compound, source, density [g/cm³]
"Os2B5 (hexagonal, theoretical density from lattice)", experimental, 15.23
"Pr3Cl(SiS4)2 (monoclinic, calculated from X-ray cell)", experimental, 3.972
"KHF2 (given as specific gravity, 298 K)", experimental, 2.37
Cu, experimental, 8.924